Laboratory data

composition, source, Poisson's ratio
V2AlC (P63/mmc), experimental, 0.2
"TiB2 (ceramic, about 1% porous, derived from measured sound speeds)", experimental, 0.097
Au (fcc), experimental, 0.42
"Re (P63/mmc, hcp)", experimental, 0.293
Pb (approximate value), experimental, 0.42
Al, experimental, 0.33
"Y (P63/mmc, α)", experimental, 0.27
"NaCl (polycrystal, cubic, polycrystal average from single-crystal data, 293 K)", experimental, 0.25
Sb, experimental, 0.25
Ti (hexagonal), experimental, 0.36
SiC (α), experimental, 0.22
"SiC (ceramic, α, solid-state sintered, no glassy grain boundary phase)", experimental, 0.17